Measured properties

Al (500 K) by measurement -> density 2.656 g/cm³
BN (R3m, rhombohedral) by measurement -> density 2.276 g/cm³
Rh3Al by measurement -> density 10.089 g/cm³
Pt (fcc, 293 K) by measurement -> density 21.45 g/cm³
K6Sn2Se6 (monoclinic, X-ray density, 203 K) by measurement -> density 3.395 g/cm³
Rh2Te5 by measurement -> density 8.43 g/cm³
Li3GaN2 (antifluorite type) by measurement -> density 3.35 g/cm³
PdP2 by measurement -> density 5.638 g/cm³